Experimental results

Experiments find that Co (α (hcp)) has a Poisson's ratio of 0.32.
Experiment gives SiC (ceramic, α and β mixture, sintered and post-HIP, Al sintering aid) a Poisson's ratio of 0.16.
Experiment gives Zn (polycrystal, commercially pure, 298 K) a Poisson's ratio of 0.25.
Experiment gives Cu (fully annealed bulk, 300 K) a Poisson's ratio of 0.34.
Experiments find that ThO2 has a Poisson's ratio of 0.28.
Experiment gives Bi6Cu2Se3.6Cl0.4O6 (polycrystal) a Poisson's ratio of 0.28.
Experiments find that MgAl2O4 (Fd-3m, ceramic, spinel, density 3.510 g/cm3) has a Poisson's ratio of 0.29.
Experiment gives InP (stress along [010], transverse strain along [001], along [010], 300 K) a Poisson's ratio of 0.36.
Experiments find that Cs (bcc) has a Poisson's ratio of 0.3.
Experiment gives Be (polycrystal, I-70 grade) a Poisson's ratio of 0.025.
Experiment gives Au5Sn (R3, ζ', bulk specimen) a Poisson's ratio of 0.4.
Experiment gives Si3N4 (ceramic, hot-pressed, 298 K) a Poisson's ratio of 0.25.
Experiment gives H2O (amorphous, high-density amorphous ice, 77 K) a Poisson's ratio of 0.29.
Experiments find that Al2O3 (ceramic, dense, fine-grained, approximate) has a Poisson's ratio of 0.25.
Experiments find that Ca3Al2(SiO4)3 (grossular) has a Poisson's ratio of 0.24.
Experiments find that TiFe0.125Co0.875Sb0.875Sn0.125 (polycrystal, half-Heusler, hot-pressed) has a Poisson's ratio of 0.25.